## Ag3AsS3 (proustite, approximate)
Measured results
band gap: 2.0 eV

## CuI (direct, 298 K)
Measured results
band gap: 2.9 eV

## ZnSiAs2
Measured results
band gap: 1.7 eV

## CuGaSe2 (slightly Cu-poor, about 23% Cu, 300 K)
Measured results
band gap: 1.6 eV